$E_g$(silver sulfite) = 3.31 eV. Zinc sulfide is a wide-gap material with a band gap of 3.67 eV. The band gap in Sr2ZnSn2OS6 amounts to about 3.52 eV. The conduction band of PbGa2GeS6 lies 2.37 eV above its valence band.